| Material | Bandgap (eV) |
|---|---|
| La3Ni4P4O2 | 0 |
| zinc phosphide | 1.5 |